Laboratory data

formula & method & linear thermal expansion coefficient [10⁻⁶/K] \\
\hline
HfW1.90V0.10O7.95 (cubic, 460 to 573 K) & experiment & -4.5 \\
W (8 K) & experiment & 0.0025 \\